According to lab measurements, SiO2 (amorphous, fused silica) has a band gap of 9.6 eV.